Reported measurements

| composition | refractive index, measured |
|---|---|
| FeTa2O6 (P42/mnm, at 589 nm, tapiolite, along c) | 2.42 |
| Fe3Si2O5(OH)4 (at 589 nm, greenalite, middle principal value) | 1.67 |